Values from experiment

Ga6La (P4/nbm, Ga6Pu type) | experimental | unit cell a = 6.094 Å, c = 7.692 Å
Bi2Sr2CaCu2O8 (2212, orthorhombic Fmmm) | experimental | unit cell a = 5.4 Å, b = 5.4 Å, c = 30.9 Å
CoAsS (F1 type, cubic) | experimental | unit cell a = 5.56 Å
PrFeO3 | experimental | unit cell a = 5.495 Å, b = 5.578 Å, c = 7.81 Å
PdTe2.3 (P-3m1, C6 type (CdI2)) | experimental | unit cell a = 4.037 Å, c = 5.127 Å
Cs2CrCl5(H2O)4 | experimental | unit cell a = 17.604 Å, b = 6.14 Å, c = 6.979 Å
Na4OBr2 (I4/mmm, anti-K2NiF4 type) | experimental | unit cell a = 4.521 Å, c = 14.908 Å
In16Sn4S32 (cubic, low-temperature form, orange-red form) | experimental | unit cell a = 10.731 Å
CuGaS1.5Se0.5 (chalcopyrite) | experimental | unit cell a = 5.412 Å, c = 10.599 Å
PdFe3N (Pm-3m, cubic antiperovskite) | experimental | unit cell a = 3.866 Å
Nb3Al (Pm-3n, Cr3Si type, annealed) | experimental | unit cell a = 5.186 Å
BC2N (cubic) | experimental | unit cell a = 3.6 Å